Values from experiment

Researchers measured Gd3Fe4AlO12 (garnet) and found that its magnetic order is ferrimagnetic.
Researchers measured Fe3Al (Fm-3m, BiF3 type) and found that its magnetic order is ferromagnetic.
Researchers measured EuNiO3 (monoclinically distorted perovskite, bulk compound) and found that its magnetic order is antiferromagnetic.
Researchers measured CoMn2O4 (very weak spontaneous magnetisation, 4.2 K) and found that its magnetic order is ferrimagnetic.
Researchers measured GdFeO3 and found that its magnetic order is antiferromagnetic.
Researchers measured USSe (Pnma, PbCl2 type) and found that its magnetic order is ferromagnetic.
Researchers measured BiMnO3 (monoclinic distorted perovskite) and found that its magnetic order is ferromagnetic.
When EuSe (zero field, 4.2 K) is measured, the magnetic order is antiferromagnetic.
Researchers measured CePt3Si (CePt3B type) and found that its magnetic order is antiferromagnetic.
When Fe2C (χ) is measured, the magnetic order is ferromagnetic.
Researchers measured FeTiO3 (corundum structure) and found that its magnetic order is antiferromagnetic.
Researchers measured Rb2FeCl5(H2O) (Pnma, erythrosiderite type, orthorhombic Pnma) and found that its magnetic order is antiferromagnetic.